Measured properties

## MgI2 (P-3m1, CdI2 type)
Measured results
unit cell: c = 6.88 Å